UAsTe has no band gap: it is a metal. Rubidium telluride (Rb2Te) has a band gap of 3.3 eV.